| formula | activation energy of diffusion [kJ/mol], measured |
|---|---|
| Nb0.9Cr0.1 (interdiffusion, for Cr-Nb, 1373 to 1897 K) | 385.2 |
| Fe0.9Ni0.1 (polycrystal, chemical interdiffusion coefficient, for Ni, 1193 to 1573 K) | 247.8 |
| Fe (α, for Fe) | 241 |
| Fe0.9016Mn0.0984 (polycrystal, fcc, for Ni) | 267.5 |
| Fe (Im-3m, α, bcc, self-diffusion, for Fe, 1081 to 1157 K) | 240 |
| Ge (for Ge) | 309.3 |
| Al (for Zn, 613 to 913 K) | 120.6 |
| U0.1Zr0.9 (γ, chemical interdiffusion, for U-Zr, 1223 to 1348 K) | 171.8 |
| Al2O3 (sapphire, effective diffusion of oxygen vacancies, reducing carbon-containing anneal, for O, 1970 to 2270 K) | 470 |
| Mo (for C, 1473 to 1873 K) | 171.7 |
| Zr (β, impurity diffusion, interdiffusion coefficients extrapolated to zero Al, for Al, 1203 to 1323 K) | 220.08 |
| Fe0.9896Mn0.0104 (polycrystal, for Fe, 1263 to 1573 K) | 265.4 |
| Zr0.88Mg0.12O1.88 (Fm-3m, cubic fluorite, high-temperature cubic single-phase region, for O) | 62.8 |
| Cd (same parallel and perpendicular to c, for Hg, 432 to 573 K) | 78.6 |
| Ti (beta, for Zr, 1193 to 1773 K) | 148 |
| Ni0.908W0.092 (polycrystal, for Ni, 1369 to 1668 K) | 294.3 |
| SiO2 (quartz, approximate value, for Cs, along c) | 138 |
| Nb (for Cr, 1226 to 1708 K) | 349.6 |
| KAlSi3O8 (sanidine, 4He, natural sample, for He) | 94 |
| Fe (Im-3m, α, for Fe) | 250 |
| Fe (Im-3m, polycrystal, α, paramagnetic, for Ag, 1053 to 1173 K) | 259.2 |
| Fe (Im-3m, α, paramagnetic, for Cu, 1045 to 1173 K) | 283.9 |
| ZnS (for Zn, 1170 to 1200 K) | 147 |
| V (polycrystal, for Ta, 1373 to 2073 K) | 301.4 |